compound, source, unit cell
"Na2Fe5Si8O22(OH)2 (crocidolite, natural mineral, some Mg)", measured, "a = 9.75 Å, b = 18 Å, c = 5.3 Å"
"PuO2 (Fm-3m, fluorite)", measured, a = 5.397 Å
"CaMg0.97Fe0.03(CO3)2 (R-3, dolomite)", measured, "a = 4.842 Å, c = 15.95 Å"
VN (fcc), measured, a = 4.129 Å
HgLi (cP2), measured, a = 3.3 Å
Ag2In2GeSe6 (monoclinic), measured, "a = 12.692 Å, b = 7.492 Å, c = 12.644 Å"
"Ni3P (I-4, powder, Ni3P type, 298 K)", measured, a = 8.957 Å
FeEr4S7 (Y5S7 type), measured, "a = 12.521 Å, b = 3.756 Å, c = 11.317 Å"